Table 2. Gap of some solids
Material	Eg (eV)
SiP2	2.0
BiPO4 (P21/c)	3.85